Experimental results

[experimental] Ni (>99% pure): Young's modulus = 207 GPa
[experimental] AuSn (P63/mmc, polycrystal, δ): Young's modulus = 71 GPa
[experimental] U (polycrystal, alpha, 298 K): Young's modulus = 186 GPa
[experimental] Co (hexagonal): Young's modulus = 209 GPa
[experimental] UO2 (isotropic average from single-crystal elastic constants, 298 K): Young's modulus = 230 GPa
[experimental] MnAs (from measured elastic compliances, 1/s33, along c): Young's modulus = 108 GPa
[experimental] Al6Si2O13 (mullite): Young's modulus = 222 GPa
[experimental] C (Fd-3m, diamond): Young's modulus = 1150 GPa
[experimental] Fe (α, along [100]): Young's modulus = 132 GPa
[experimental] Al: Young's modulus = 73 GPa
[experimental] Zr (polycrystal, wrought, reactor grade, 298 K): Young's modulus = 96 GPa
[experimental] SiC (ceramic, sintered): Young's modulus = 414 GPa
[experimental] Cu (oxygen-free wrought copper): Young's modulus = 110 GPa
[experimental] Si3N4 (α, whiskers): Young's modulus = 382 GPa
[experimental] Cu (film, electroplated film on TaN/oxide, air-aged, annealed 150 then 250 C, after chemical-mechanical polishing): Young's modulus = 139 GPa
[experimental] Mo: Young's modulus = 336 GPa
[experimental] GaAs (F-43m, zincblende): Young's modulus = 120 GPa
[experimental] WC (293 K): Young's modulus = 730 GPa
[experimental] Cu (polycrystal, hard drawn, electrical conductor grade): Young's modulus = 125 GPa
[experimental] MgAl2O4 (Fd-3m, ceramic, spinel, sintered, 1273 K): Young's modulus = 157 GPa
[experimental] Al2SiO4F2 (topaz, along c): Young's modulus = 260 GPa
[experimental] Cd: Young's modulus = 54 GPa
[experimental] Al (fcc, commercial purity): Young's modulus = 70 GPa
[experimental] Fe (α, along [100], 293 K): Young's modulus = 132 GPa